Reported measurements

composition & method & density [g/cm³] \\
\hline
LiCl (Fm-3m, rock-salt) & experiment & 2.07 \\